Fe (polycrystal, wrought commercially pure iron) by measurement -> density 7.86 g/cm³
CaCN2 (hexagonal, 298 K) by measurement -> density 2.29 g/cm³
Si (cubic (FCC lattice)) by measurement -> density 2.33 g/cm³
XeF4 (P21/c, monoclinic, calculated from crystal structure) by measurement -> density 4.04 g/cm³
S (α (A16)) by measurement -> density 2.04 g/cm³
ZnSe (F-43m, zincblende, theoretical (fully dense)) by measurement -> density 5.27 g/cm³
SiO2 (P41212, α-cristobalite, 298 K) by measurement -> density 2.33 g/cm³
Na2Mg(MoO4)2(H2O)2 (powder, triclinic, X-ray density) by measurement -> density 3.14 g/cm³